| formula | refractive index, experimental |
|---|---|
| NH4Cl (at 589 nm, sal-ammoniac) | 1.639 |
| MnSiO3 (at 589 nm, rhodonite, natural gem crystals, approximate, least principal value) | 1.733 |
| CaSO3(H2O)0.5 (Pbcn, at 589 nm, hannebachite, middle principal value) | 1.6 |
| LiAl6(Si7Al)O20(OH)10 (at 589 nm, lunijianlaite, middle principal value) | 1.583 |
| KNbO3 (at 632.8 nm, orthorhombic mm2, greatest principal value) | 2.329 |
| Ba0.5Sr0.5Nb2O6 (at 632.8 nm, along c, 298 K) | 2.2734 |
| MgSiO3 (at 589 nm, enstatite, greatest principal value) | 1.652 |
| CaAl2Si2O8 (P-1, at 589 nm, anorthite, middle principal value) | 1.5835 |
| BeAlSiO4(OH) (at 589 nm, euclasite, middle principal value) | 1.655 |
| ZnCO3 (at 589 nm, trigonal, along c, 298 K) | 1.618 |
| ZrO2 (film) | 2.0786 |
| ZnTe (at 830 nm, 298 K) | 2.84 |